formula, source, monoclinic angle β [°]
"Na2Mn5FeAl(PO4)6 (bobfergusonite, monoclinic)", lab-measured, 97.15
"SN (monoclinic, (SN)x polymer, residual monoclinic part after grinding)", lab-measured, 109.3
KDyP4O12 (β), lab-measured, 113.14
"Si8Mg2Al2O20(OH)2(H2O)8 (palygorskite, monoclinic)", lab-measured, 95.8
Cs0.25Mo0.97O3, lab-measured, 118.9
CuY3.33Pb1.5S7 (monoclinic), lab-measured, 104.95
Ca(IO3)2(H2O) (brüggenite), lab-measured, 95.25
"Pd7Se2 (P21/a setting, revised cell)", lab-measured, 93.61
H3PO4(H2O)0.5 (monoclinic), lab-measured, 109.9
Li(UO2)(BO3), lab-measured, 105
Tl4O3 (monoclinic), lab-measured, 109.4
TmBr3(H2O)6 (monoclinic), lab-measured, 93.44